- ZnIn2Te4 (chalcopyrite type): density (measured) 5.82 g/cm³
- FeSO4(H2O)7 (P21/c, melanterite, measured specific gravity): density (measured) 1.89 g/cm³